Laboratory data

## SiO2 (P42/mnm, stishovite, mean over MO6 octahedron, for Si-O)
Measured results
bond length: 1.8 Å

## PCl5 (planar bonds in octahedral PCl6- anion, for P-Cl)
Measured results
bond length: 2 Å

## K3AuO (for K-Au)
Measured results
bond length: 3.7 Å

## Ti2S (Ta2P type, shortest Ti-S distance, for Ti-S)
Measured results
bond length: 2.4 Å

## Ti3Ir (Pm-3n, A15, for Ti-Ti)
Measured results
bond length: 2.5 Å

## K2CuCl4(H2O)2 (for Cu-O)
Measured results
bond length: 2 Å

## KSCN (within linear SCN- ion, for C-N)
Measured results
bond length: 1.1 Å

## (NH4)3Cr3(NCS)12(NH3)6(H2O)2 (Im-3m, within isothiocyanate group, for N-C)
Measured results
bond length: 1.1 Å

## BF3 (P21/c, γ, mean, corrected for libration, for B-F, 142 K)
Measured results
bond length: 1.3 Å

## GaAs (F-43m, zinc blende, from lattice constant, for Ga-As)
Measured results
bond length: 2.4 Å

## Fe4N (face-centre Fe_B to N, for Fe-N)
Measured results
bond length: 1.9 Å

## V6O11 (Magnéli, metallic phase, V5-V5 sites, metallic phase, for V-V, 298 K)
Measured results
bond length: 2.8 Å

## La2CuO4 (orthorhombic, distorted K2NiF4 type, four short in-plane bonds of the Jahn-Teller elongated octahedron, for Cu-O, 298 K)
Measured results
bond length: 1.9 Å

## RbCl (Fm-3m, rocksalt, for Rb-Cl)
Measured results
bond length: 3.3 Å

## CaGaN (NbCrN type, for Ga-Ga)
Measured results
bond length: 2.8 Å

## Hf (hcp, for Hf-Hf, 293 K)
Measured results
bond length: 3.1 Å